Laboratory data

Ce (4d, for Ce) | lab-measured | core-level binding energy 109 eV
Tl (4d3/2, for Tl) | lab-measured | core-level binding energy 405.6 eV
TmSb (Fm-3m, NaCl type, 4f, 2L17/2 final state, vs Fermi level, for Tm) | lab-measured | core-level binding energy 11.2 eV
CdO (3d5/2, for Cd) | lab-measured | core-level binding energy 405.2 eV
Am (4f5/2 main line, for Am) | lab-measured | core-level binding energy 463.1 eV
Na2S (2p, for S) | lab-measured | core-level binding energy 162 eV
In2O3 (film, Sn 3d5/2, Sn4+ component, Sn-doped In2O3 film, for Sn) | lab-measured | core-level binding energy 487.1 eV
PbCO3 (Pnma, cerussite, 1s, carbonate component, untreated mineral, for C) | lab-measured | core-level binding energy 290 eV
CdO (1s, for O) | lab-measured | core-level binding energy 528.9 eV
Cu (film, Cu 2p, in inner corrosion film on steel, for Cu) | lab-measured | core-level binding energy 932.68 eV
Nd0.6Sr0.4CoO3 (3p, Co3+ component, for Co) | lab-measured | core-level binding energy 60.6 eV
Hf (5p1/2, for Hf) | lab-measured | core-level binding energy 38 eV
Sm (4d, doublet not resolved, for Sm) | lab-measured | core-level binding energy 129 eV
MoS2 (powder, 3d5/2, for Mo) | lab-measured | core-level binding energy 228.78 eV
Al2O3 (amorphous, film, O 1s, for O) | lab-measured | core-level binding energy 531.3 eV
Al2O3 (film, 2p, surface oxide on untreated Al foil, calibrated to metallic Al 2p at 72.70 eV, for Al) | lab-measured | core-level binding energy 75.85 eV